formula	Curie temperature (experimental) [K]
CeRh3B2	113
Fe88Zr12 (amorphous, melt-spun ribbon, magnetic ordering temperature)	265
Pd0.955Co0.045	186
Fe3O4 (magnetite, inverse spinel)	860
GdFe2 (amorphous)	500
Na2NiFeF7 (Imm2, ferrimagnetic)	88
Co0.7Zn0.3Fe2O4 (approximate)	591
(Tb0.45Dy0.55)0.9Er0.1Co2 (Fd-3m, MgCu2 type)	168
Sr2CrReO6 (double perovskite)	635
La0.65Pb0.35MnO3 (Pm-3m, film, cubic perovskite)	354
CrNiAs	193
TmFe4B (P6/mmm, CeCo4B type)	610
Ni46Mn41In13	310
Co2Ba3Fe24O41 (hexagonal ferrite (magnetoplumbite type))	683
Ga0.95Mn0.05As (film, annealed epitaxial film, 70-200 nm thick)	116
La(Fe0.831Si0.169)13	245
Cu3B7O13Br (boracite, weak ferromagnet)	24
MnCu2Ge (tetragonal)	300
EuS	16.71
SrRuO3 (distorted perovskite)	160
Gd (approximate, rounded value)	290
Sr2IrO4 (I41/acd, magnetic ordering onset, noncollinear spin structure)	240
Cu0.5Fe0.5Cr2S1.25Se2.75 (Fd-3m, polycrystal, spinel, measured at 5 kOe)	280
V0.2Cr2.8S4 (C2/m, monoclinic)	5